Experimental results

## LiIO3 (r13, clamped)
Measured results
Pockels coefficient: 4.1 pm/V